Reported measurements

Task: give the experimental result for ZnO (P63mc, 6e+16 carriers per cm³, wurtzite, n-type, vapour-transport grown, Hall, 298 K).
Answer: electron mobility 205 cm²/(V s)

Q: What electron mobility has been measured for BaTiO3 (from fit to measured Hall data, Hall, 873 K)?
A: 0.24 cm²/(V s).

Q: What electron mobility has been measured for C (Fd-3m, diamond, peak value, 80 K)?
A: 9000 cm²/(V s).

Task: give the experimental result for Si (low-doping limit, approximate, 298 K).
Answer: electron mobility 1330 cm²/(V s)